Reported measurements

compound & method & activation energy of diffusion [eV] \\
\hline
NaCl (bulk diffusion, approximate value, for Cl) & experiment & 2 \\
Fe (fcc, for Fe) & experiment & 2.8965 \\